Measured properties

By experiment, one obtains for Na0.5K0.5NbO3 (ceramic, hot-pressed poled ceramic, along poling axis, constant D, along c, 298 K) a longitudinal speed of sound of 6940 m/s. Measurements on Ti (polycrystal, hcp) yield a longitudinal speed of sound of 6021 m/s. By experiment, one obtains for TeO2 (P41212, paratellurite, along a) a longitudinal speed of sound of 3050 m/s. Measurements on Zn4Si2O7(OH)2(H2O) (hemimorphite, near b-c plane; along = direction cosines, along [-0.009,0.862,0.506], 298 K) yield a longitudinal speed of sound of 6004 m/s. By experiment, one obtains for W a longitudinal speed of sound of 5183 m/s. Measurements on Mo (298 K) yield a longitudinal speed of sound of 6250 m/s. By experiment, one obtains for Al (polycrystal, rolled, approximate value) a longitudinal speed of sound of 6421 m/s. Measurements on Ti0.889Mo0.111 (Ti-20 wt% Mo alloy, 298 K) yield a longitudinal speed of sound of 5993 m/s. Measurements on In (tetragonal, 293 K) yield a longitudinal speed of sound of 2460 m/s. By experiment, one obtains for Gd a longitudinal speed of sound of 2950 m/s. Measurements on W (isotropic, derived from tabulated elastic moduli) yield a longitudinal speed of sound of 5395 m/s. Measurements on Mg (annealed, 298 K) yield a longitudinal speed of sound of 5770 m/s. By experiment, one obtains for KAlSi3O8 (microcline, isotropic average, natural mineral) a longitudinal speed of sound of 6000 m/s. By experiment, one obtains for Na2CoGeO4 (orthorhombic, along [101]) a longitudinal speed of sound of 5790 m/s. Measurements on Ti2AlN (211 MAX phase) yield a longitudinal speed of sound of 8553 m/s. By experiment, one obtains for Zn4Si2O7(OH)2(H2O) (hemimorphite, near a-c plane; along = direction cosines, along [-0.773,0.016,-0.634], 298 K) a longitudinal speed of sound of 5594 m/s. By experiment, one obtains for SiO2 (quartz, average for the mineral) a longitudinal speed of sound of 6050 m/s. Measurements on SiC (R3m, 21R, 300 K) yield a longitudinal speed of sound of 13270 m/s. By experiment, one obtains for La a longitudinal speed of sound of 2770 m/s. Measurements on LiNbO3 (along a) yield a longitudinal speed of sound of 6600 m/s. Measurements on Fe (298 K) yield a longitudinal speed of sound of 5900 m/s. Measurements on Al55Li35.8Cu9.2 (icosahedral quasicrystal) yield a longitudinal speed of sound of 6500 m/s. Measurements on SiC (ceramic) yield a longitudinal speed of sound of 12200 m/s. Measurements on Fe3C (Pnma, cementite, orthorhombic, 300 K) yield a longitudinal speed of sound of 5890 m/s. Measurements on SiO2 (amorphous, fused silica, 293 K) yield a longitudinal speed of sound of 5968 m/s. By experiment, one obtains for CaSO4(H2O)2 (gypsum, average P-wave velocity of mineral) a longitudinal speed of sound of 5200 m/s. By experiment, one obtains for SN (along [-202]) a longitudinal speed of sound of 2600 m/s. By experiment, one obtains for SnTe a longitudinal speed of sound of 3250 m/s. By experiment, one obtains for Cu a longitudinal speed of sound of 4900 m/s. By experiment, one obtains for WC (ceramic, hot-pressed armor-grade) a longitudinal speed of sound of 7060 m/s. By experiment, one obtains for Cu0.7Zn0.3 (brass, 298 K) a longitudinal speed of sound of 4700 m/s. By experiment, one obtains for W (Im-3m, bcc) a longitudinal speed of sound of 5180 m/s.